compound & method & unit cell \\
\hline
Cu0.37Zn0.63 (I-43m, γ, D8_2, 293 K) & experiment & a = 8.852 Å \\
Tl4SnS4 (monoclinic) & experiment & c = 15.334 Å \\
Cs2Mo5O2(P2O7)3(P3O10) & experiment & a = 14.395 Å, b = 15.6 Å, c = 6.457 Å \\
KBH4 (P42/nmc, low-temperature tetragonal, below 197 K) & experiment & a = 4.684 Å, c = 6.571 Å \\
Hf2ReIr (Pm-3m, CsCl type) & experiment & a = 3.259 Å \\
Y3Ga0.9Fe4.1O12 (Ia-3d, garnet) & experiment & a = 12.36 Å \\
Cu2S (chalcocite, orthorhombic cell, Z = 96) & experiment & a = 11.881 Å, c = 13.491 Å \\
EuSe (Fm-3m, rock-salt) & experiment & a = 6.17 Å \\